Values from experiment

PtMnSb (film, sputtered a-axis oriented polycrystalline film, 298 K) by measurement -> saturation magnetisation 0.565 T
Ni0.776Fe0.224 by measurement -> saturation magnetisation 1.05 T